Measured properties

Researchers measured FeTiO3 (R-3, at 546 nm, ilmenite, natural mineral, along c) and found that its reflectance is 15.8 %.
When Pb2As2S5 (P21/m, at 580 nm, dufrenoysite, R2, higher of two polarisations) is measured, the reflectance is 38 %.
Researchers measured NiS (at 540 nm, millerite, maximum) and found that its reflectance is 55 %.
When PdHg (potarite, polished ore mineral, visible light, rounded) is measured, the reflectance is 60 %.
Researchers measured Al (film, at 220 nm) and found that its reflectance is 91.5 %.
Researchers measured Cu3AsS4 (at 464 nm, enargite, natural mineral, As partly replaced by Sb, greatest principal value) and found that its reflectance is 29.7 %.
When SnS (Pnma, at 580 nm, herzenbergite, R1, lower of two polarisations) is measured, the reflectance is 41.4 %.
Researchers measured Hg3S2Cl2 (I213, at 650 nm, corderoite) and found that its reflectance is 15.1 %.
Researchers measured PdCu3 (P4mm, at 470 nm, nielsenite) and found that its reflectance is 57.6 %.
Researchers measured Se (at 200 nm) and found that its reflectance is 15 %.
Researchers measured Sb2S3 (Pnma, at 400 nm, stibnite, R2, higher of the two polarised reflectances) and found that its reflectance is 55.2 %.
When Al (film, at 400 nm, fresh vacuum-evaporated surface) is measured, the reflectance is 92.4 %.
Researchers measured Cu3Se2 (P-421m, at 400 nm, umangite, R1 of bireflectance pair) and found that its reflectance is 25.6 %.
When Zn (at 505 nm, in the basal plane) is measured, the reflectance is 82.4 %.
Researchers measured PbTe (Fm-3m, at 640 nm, altaite) and found that its reflectance is 63.3 %.
Researchers measured Bi2S3 (at 600 nm, bismuthinite, natural mineral, unpolarised, mean of many measurements) and found that its reflectance is 43.1 %.
When Ir (at 632 nm) is measured, the reflectance is 70 %.
When CuFeS2 (I-42d, at 546 nm, chalcopyrite, in air, along c) is measured, the reflectance is 45 %.
When CuFeS2 (at 546 nm, chalcopyrite, in air) is measured, the reflectance is 45.8 %.
Researchers measured TlBr (at 52000 nm, residual-ray band) and found that its reflectance is 9.6 %.
Researchers measured FeS2 (Pa-3, pyrite, green light) and found that its reflectance is 54 %.
Researchers measured FeAs2 (at 540 nm, löllingite, maximum) and found that its reflectance is 54 %.
When Fe (at 9000 nm, polished) is measured, the reflectance is 94 %.
Researchers measured Rb (at 413 nm) and found that its reflectance is 69 %.